By experiment, one obtains for B4C (ceramic, mean up to the stated temperature) a linear thermal expansion coefficient of 7.1 10⁻⁶/K. Measurements on SiO2 (amorphous, at 273 or 293 K) yield a linear thermal expansion coefficient of 0.42 10⁻⁶/K. By experiment, one obtains for BaWO4 (I41/a, powder, scheelite, in the basal plane, 303 K) a linear thermal expansion coefficient of 4.43 10⁻⁶/K. Measurements on Al2O3 (sapphire, derivative of smooth fit to measured expansion, along 59° from c axis, 2000 K) yield a linear thermal expansion coefficient of 11.38 10⁻⁶/K. Measurements on Al6Si2O13 (ceramic, mullite, 293 to 1273 K) yield a linear thermal expansion coefficient of 5.3 10⁻⁶/K. By experiment, one obtains for PbTe (Fm-3m, rock salt, 300 K) a linear thermal expansion coefficient of 20.4 10⁻⁶/K. By experiment, one obtains for Ir (mean coefficient, 373 K) a linear thermal expansion coefficient of 6.5 10⁻⁶/K. Measurements on NaBrO3 (573 K) yield a linear thermal expansion coefficient of 55.2 10⁻⁶/K.